formula	static permittivity (experimental)
BN (ceramic, graphite-like, at 10 GHz)	4.5
SiO2 (amorphous, film, at 100 kHz, thermally grown at 1200 C in dry O2, 298 K)	3.85